Task: give the experimental result for Ba2Mo15Se19.
Answer: superconducting temperature 2.75 K

Q: What superconducting temperature has been measured for Tl?
A: 2.43 K.

Q: What superconducting temperature has been measured for NbPS (orthorhombic)?
A: 12.5 K.

Q: What superconducting temperature has been measured for Bi2Sr2CaCu2O8.23 (Bi-2212)?
A: 70 K.

Task: give the experimental result for Tl2Ba2Ca2Cu3O10 (tetragonal Tl-2223).
Answer: superconducting temperature 125 K

Q: What superconducting temperature has been measured for Eu1.85Ce0.15CuO4 (I4/mmm, ceramic, T', sintered 1100 C, argon annealed 885 C)?
A: 12.9 K.

Task: give the experimental result for Ti0.94Mo0.05Al0.01 (martensite, annealed and quenched, transition midpoint).
Answer: superconducting temperature 3.1 K

Task: give the experimental result for La3S4 (maximum over carrier concentration, n-type).
Answer: superconducting temperature 8.25 K

Task: give the experimental result for B4Rh4Tm (LuRh4B4 type (oC108)).
Answer: superconducting temperature 5.4 K

Task: give the experimental result for NbSe2 (2H, Fe-doped, approximate, zero field).
Answer: superconducting temperature 6 K

Task: give the experimental result for PbMo6S8 (Chevrel phase, approximate).
Answer: superconducting temperature 12 K

Task: give the experimental result for Pd2HfAl (polycrystal, Heusler, resistive midpoint).
Answer: superconducting temperature 3.8 K